{"formula": "FePO4 (Pnma, η)", "source": "experimental", "density [g/cm³]": 3.8}
{"formula": "NiTi (nitinol shape memory wire, 55% Ni 45% Ti)", "source": "experimental", "density [g/cm³]": 6.5}
{"formula": "B (crystalline, 293 K)", "source": "experimental", "density [g/cm³]": 2.3}
{"formula": "BaCdGeS4 (orthorhombic, directly measured, not from X-rays)", "source": "experimental", "density [g/cm³]": 4}
{"formula": "Fe (annealed, 286 K)", "source": "experimental", "density [g/cm³]": 7.8}
{"formula": "Na11Sn2PS12 (tetragonal, calculated from X-ray cell, 280 K)", "source": "experimental", "density [g/cm³]": 2.4}
{"formula": "WSi2 (I4/mmm, MoSi2 type (C11b))", "source": "experimental", "density [g/cm³]": 9.8}
{"formula": "Li2SO4 (monoclinic, 298 K)", "source": "experimental", "density [g/cm³]": 2.2}
{"formula": "(NH4)4UF8 (C2/c, calculated from X-ray cell)", "source": "experimental", "density [g/cm³]": 3}
{"formula": "ZnCO3 (smithsonite, specific gravity)", "source": "experimental", "density [g/cm³]": 4.4}
{"formula": "NiAs (nickeline, printed as specific gravity)", "source": "experimental", "density [g/cm³]": 7.8}
{"formula": "CaBe2(PO4)2 (hurlbutite)", "source": "experimental", "density [g/cm³]": 2.9}